| formula | unit cell, experimental |
|---|---|
| Na2Ca2Si3O9 (R-3m, combeite) | a = 10.43 Å, c = 13.15 Å |
| Ge (Fd-3m, powder, diamond, recrystallized from In flux) | a = 5.65 Å |
| (NH4)2Ni(BeF4)2(H2O)6 (H4_4 ((NH4)2Mg(SO4)2(H2O)6 type)) | a = 9.04 Å, b = 12.31 Å, c = 6.04 Å |
| Cu26V2Ge6S32 (cubic) | a = 10.63 Å |
| Sr3Ru2O7 (I4/mmm, body-centred tetragonal, n=2 Ruddlesden-Popper) | a = 3.89 Å, c = 20.73 Å |
| Fe3Sn (P63/mmc, DO19) | a = 5.46 Å, c = 4.36 Å |
| Sr2CuO4 (I4/mmm, oxygen content 4-δ) | a = 3.79 Å, c = 12.51 Å |
| Na8Al8Si28O72(H2O)26 (barrerite) | a = 13.64 Å, b = 18.2 Å, c = 17.84 Å |
| TaMn2 (P63/mmc, MgZn2 type (C14)) | a = 4.86 Å, c = 7.96 Å |
| Rb2NbCl6 (Fm-3m, K2PtCl6 type) | a = 10.05 Å |
| Tl2CO3 (monoclinic) | a = 12.49 Å, b = 5.38 Å, c = 7.53 Å |
| TmPO4 (I41/amd, xenotime) | a = 6.83 Å, c = 5.98 Å |